[experimental] Ni0.952Ti0.048: Curie temperature = 207 °C
[experimental] Sm2Fe17N2.94 (powder, Th2Zn17 type): Curie temperature = 473 °C
[experimental] Fe (99.5% engineering iron): Curie temperature = 770 °C
[experimental] Y2Co17 (P63/mmc, Th2Ni17 type, main phase of as-cast RCo7 alloy): Curie temperature = 894 °C
[experimental] Ni (polycrystal, annealed, 99.5% commercial purity): Curie temperature = 360 °C
[experimental] Mn0.425Fe0.125Al0.45 (Pm-3m, kappa phase (CsCl type)): Curie temperature = 90 °C
[experimental] Co: Curie temperature = 1119 °C
[experimental] Fe0.81Ga0.19: Curie temperature = 712 °C